Values from experiment

composition, source, electronic permittivity
CsI, measured, 3.03